When Ge36Sb10I8 (Pm-3n, type-I clathrate) is measured, the unit cell is a = 10.891 Å.